Laboratory data

K2Mo8O16 (Mo(1)-Mo(2'), distorted clusters, for Mo-Mo) | experimental | bond length 2.6 Å
BiOBr (for Bi-O) | experimental | bond length 2.3 Å